Measured properties

As measured, Pb2Cu2(SO4)(SeO3)(OH)4 (munakataite) is found to have a monoclinic angle β of 102.44 °.
As measured, SrB8O13 is found to have a monoclinic angle β of 106.33 °.
BaMn2FeO(Si2O7)(OH) (ericssonite) was studied experimentally, and its monoclinic angle β equals 95.5 °.
CaZnSiO3(OH)2 (clinohedrite) was studied experimentally, and its monoclinic angle β equals 104 °.
FeSbSe (arsenopyrite type, 298 K) was studied experimentally, and its monoclinic angle β equals 113 °.
As measured, KCeGeSe4 (monoclinic) is found to have a monoclinic angle β of 108.12 °.
As measured, Na6Sn2Se7 (monoclinic) is found to have a monoclinic angle β of 105.1 °.
Hg6Si2O7 (edgarbaileyite) was studied experimentally, and its monoclinic angle β equals 111.73 °.